Experimental results

Task: give the experimental result for (NH4)3H(SO4)2.
Answer: density 1.831 g/cm³

Task: give the experimental result for Ti3Al (P63/mmc, D0_19).
Answer: density 4.2 g/cm³

Task: give the experimental result for InP (F-43m, sphalerite).
Answer: density 4.83 g/cm³

Task: give the experimental result for Na2HAsO4(H2O)7 (monoclinic).
Answer: density 1.88 g/cm³